Si3N4 (amorphous, film, typical process film, 298 K) | measured | linear thermal expansion coefficient 2.7 10⁻⁶/K
BN (ceramic, hexagonal, hot-pressed, parallel to pressing direction, 573 K) | measured | linear thermal expansion coefficient 10 10⁻⁶/K